Reported measurements

Experiments find that BeAl2O4 (chrysoberyl) has a unit cell of a = 9.407 Å, b = 5.478 Å, c = 4.428 Å.
Experiment gives Pb7Bi4Se13 (monoclinic, 100 K) a unit cell of a = 13.933 Å, b = 4.246 Å, c = 23.296 Å.
Experiments find that Y0.33TaO3 (monoclinic perovskite, unique angle gamma 90.9 deg) has a unit cell of a = 3.82 Å, b = 3.83 Å, c = 7.74 Å.
Experiments find that Sb2Se3 (Sb2Se3 type) has a unit cell of a = 11.77 Å, b = 3.962 Å, c = 11.62 Å.